{"formula": "Cu (ideally pure element, intrinsic part, 80 K)", "source": "measured", "resistivity [μΩ cm]": 0.215}
{"formula": "Mo2B5", "source": "measured", "resistivity [μΩ cm]": 45}